Experimental results

compound, source, thermal conductivity [W/(m K)]
"Pt (thermocouple wire, >99.99% Pt)", measured, 70
"MgO (ceramic, approximate, 298 K)", measured, 30
"C (pyrolytic graphite, along c, 573 K)", measured, 2.8
"Hg (polycrystal, solid, 80 K)", measured, 33
"BeO (hexagonal, 300 K)", measured, 350
"TiN (film, CVD coating)", measured, 33
BeO (300 K), measured, 210
Mo (273 K), measured, 124.6
Al (823 K), measured, 205.2
Au0.85Ni0.15 (273 K), measured, 52
"Al (moderate temperatures, up to 400 F)", measured, 221.5
"Al2O3 (ceramic, hexagonal)", measured, 27.2
"Bi0.5Sb1.5Te3 (film, p-type, optimized annealed film, 293 K)", measured, 1.08
Th3Sb4, measured, 7.48
"Si3N4 (ceramic, β, hot-pressed, 293 K)", measured, 19.31
Cr (800 K), measured, 71.3
"Mn3O4 (ceramic, bulk density 4.21 g/cm3, 422 K)", measured, 5.9
BaTiO3 (316 K), measured, 3.3
"LiIO3 (along c, 400 K)", measured, 0.7
"Al6Si2O13 (ceramic, mullite, corrected to zero porosity, 673 K)", measured, 4.73
"C (amorphous, 300 K)", measured, 1.6
"SiO2 (quartz, in the basal plane, 773 K)", measured, 3.1
CrB2 (293 K), measured, 22.3
Be (298 K), measured, 200.5